## CdS (bare mass, polaron effect removed, B parallel to c, in the basal plane)
Experimental results
electron mass: 0.168 m_e

## CdIn2Se4
Experimental results
electron mass: 0.15 m_e

## InP (Gamma valley)
Experimental results
electron mass: 0.073 m_e

## CdTe (along [110], 1.5 K)
Experimental results
electron mass: 0.096 m_e

## GaAs (cubic (Td))
Experimental results
electron mass: 0.066 m_e

## SiC (P63mc, 6H, in the basal plane, 298 K)
Experimental results
electron mass: 0.48 m_e

## Sn (α, zero-gap semiconductor)
Experimental results
electron mass: 0.0236 m_e

## CoSb3 (Im-3, skutterudite, unfilled)
Experimental results
electron mass: 3.1 m_e

## Si (conductivity effective mass)
Experimental results
electron mass: 0.27 m_e

## GaSb (Gamma minimum, band edge, extrapolated to zero photon energy)
Experimental results
electron mass: 0.039 m_e

## Ga2O3 (β)
Experimental results
electron mass: 0.28 m_e

## Cu2O (Pn-3m, cuprite, polaron mass, before polaron correction)
Experimental results
electron mass: 0.99 m_e

## Ga0.4In0.6As (n-type, n = 1e18 to 1e19 cm-3, 300 K)
Experimental results
electron mass: 0.038 m_e

## In2O3 (film, Sn-doped)
Experimental results
electron mass: 0.4 m_e

## Si (diamond, longitudinal)
Experimental results
electron mass: 0.92 m_e

## PbTe (density-of-states, all valleys, band bottom, n-type, Kane model analysis, 300 K)
Experimental results
electron mass: 0.17 m_e

## Ge (band curvature mass, one valley, transverse, 298 K)
Experimental results
electron mass: 0.0815 m_e

## Si (Fd-3m, diamond cubic, density-of-states, 300 K)
Experimental results
electron mass: 0.33 m_e

## GaP (density-of-states, per valley, 300 K)
Experimental results
electron mass: 0.58 m_e

## CdTe
Experimental results
electron mass: 0.096 m_e

## Ge (Fd-3m, diamond, longitudinal)
Experimental results
electron mass: 1.588 m_e

## Ge (density-of-states, including 4 equivalent valleys)
Experimental results
electron mass: 0.55 m_e

## AgCl (Fm-3m)
Experimental results
electron mass: 0.3 m_e

## GaP (F-43m, zincblende, longitudinal)
Experimental results
electron mass: 4.8 m_e